Laboratory data

Task: give the experimental result for NaMnPO4 (at 589 nm, natrophilite, natural mineral, minor Fe for Mn, middle principal value).
Answer: refractive index 1.7

Q: What refractive index has been measured for PbSO4 (at 589 nm, single value for anisotropic crystal)?
A: 1.9.

Q: What refractive index has been measured for LiIO3 (at 632.8 nm, α, along c)?
A: 1.7.

Q: What refractive index has been measured for Fe2(OH)2(SO4)2(H2O)7 (at 589 nm, hohmannite, least principal value)?
A: 1.6.

Task: give the experimental result for TiO2 (film, approximate, at midpoint of transparency range).
Answer: refractive index 2.5

Task: give the experimental result for ZnS (F-43m, at 500 nm, β, 298 K).
Answer: refractive index 2.4

Q: What refractive index has been measured for Cs2Mn(SO4)2(H2O)6 (P21/c, at 670.8 nm, Tutton salt, least principal value, 298 K)?
A: 1.5.

Q: What refractive index has been measured for Al2O3 (R-3c, corundum, average refractive index)?
A: 1.8.

Task: give the experimental result for Na (at 633 nm).
Answer: refractive index 0.051

Q: What refractive index has been measured for Al2O3 (at 643.85 nm, sapphire, in the basal plane, 297 K)?
A: 1.8.

Q: What refractive index has been measured for Al2SiO5 (at 589 nm, andalusite, single listed value)?
A: 1.6.

Q: What refractive index has been measured for Al2O3 (at 633 nm, sapphire, along c)?
A: 1.8.

Task: give the experimental result for Y3Al5O12 (visible).
Answer: refractive index 1.8

Q: What refractive index has been measured for Pb (at 633 nm)?
A: 1.9.

Q: What refractive index has been measured for LiNbO3 (at 589.3 nm, doped with 5 mol% MgO, Li/Nb = 0.946 (congruent melt), in the basal plane)?
A: 2.3.

Task: give the experimental result for Al2O3 (R-3c, at 694.3 nm, corundum (ruby), doped with 0.05 wt% Cr2O3, in the basal plane, 298 K).
Answer: refractive index 1.8

Task: give the experimental result for Mg(AsO3OH)(H2O)4 (Pbca, at 589 nm, brassite, greatest principal value).
Answer: refractive index 1.6

Task: give the experimental result for Mg3Si4O10(OH)2 (talc).
Answer: refractive index 1.6

Task: give the experimental result for Zn3(PO4)2(H2O)4 (at 589 nm, parahopeite, middle principal value).
Answer: refractive index 1.6

Task: give the experimental result for Ce(SO4)2(H2O)8 (at 589 nm, greatest principal value).
Answer: refractive index 1.6

Q: What refractive index has been measured for LuPO4 (at 589 nm, in the basal plane)?
A: 1.7.

Task: give the experimental result for CaCO3 (R-3c, at 396.8 nm, calcite (iceland spar), in the basal plane, 293 K).
Answer: refractive index 1.7

Q: What refractive index has been measured for Y2O3 (film, at 2500 nm, indicative, varies with preparation)?
A: 1.8.

Task: give the experimental result for SnSe (orthorhombic distorted rock salt, 300 K).
Answer: refractive index 3.9